Experimental results

compound & method & Schottky barrier for electrons [eV] \\
\hline
Si (surface barrier contact, with Au) & experiment & 0.8 \\
Si ((001) face, n-type, centre of Gaussian barrier distribution, standard deviation 0.014 eV, with Au) & experiment & 0.82 \\
Si ((100) face, interface passivated by Cl implant, 1e15 cm-2, with NiSi) & experiment & 0.08 \\
SrBi2Ta2O9 (film, PECVD film on Pt/Ti/SiO2/Si, bismuth titanate layer at interface, with Pt) & experiment & 1.2 \\